Laboratory data

formula, source, superconducting temperature [K]
"BW2 (I4/mcm, C16)", experimental, 3.1